Values from experiment

[measured] MoC (cubic, rapidly quenched from melt): superconducting temperature = 13 K
[measured] Pd2ZrAl (Fm-3m, L2_1 Heusler): superconducting temperature = 3.2 K
[measured] GdBa2Cu3O7 (orthorhombic, maximum reported Tc): superconducting temperature = 94 K
[measured] La (α): superconducting temperature = 4.87 K
[measured] ZrN (Fm-3m, rock salt): superconducting temperature = 9 K
[measured] Y2Ba4Cu7O15 (Y-247, approximate; slightly oxygen-deficient (O15-delta)): superconducting temperature = 90 K
[measured] Bi2Sr2CaCu2O8 (underdoped): superconducting temperature = 83 K
[measured] Ta0.335Nb0.335Hf0.11Zr0.11Ti0.11 (Im-3m, bcc): superconducting temperature = 7.8 K
[measured] Bi1.6Pb0.6Sr1.8CaCu2O8 (Bi-2212, overdoped): superconducting temperature = 65 K
[measured] Ti79.7Nb20.3 (cold-worked wire, quenched from 950 C before final working): superconducting temperature = 6.75 K
[measured] YBa2Cu3O7 (ceramic, orthorhombic, offset; oxygen content 7-x): superconducting temperature = 85 K
[measured] B4ErIr4 (B4CeCo4 type): superconducting temperature = 2.1 K
[measured] YBa2Cu4O8 (film, onset, oriented sol-gel film on Ag, heated at 800 C): superconducting temperature = 80 K
[measured] KFe2As2: superconducting temperature = 2.8 K
[measured] Tl2Ba2CaCu2O8 (2212): superconducting temperature = 109 K
[measured] SmFeAsO0.9F0.1: superconducting temperature = 43 K